{"formula": "Mg2SiO4 (forsterite, 1200 K)", "source": "lab-measured", "elastic constant C13 [GPa]": 59}